Laboratory data

NaCaB5O7(OH)4(H2O)3 (P21/c, probertite, from X-ray cell) | lab-measured | density 2.13 g/cm³
CaMgSiO4 (monticellite) | lab-measured | density 3.016 g/cm³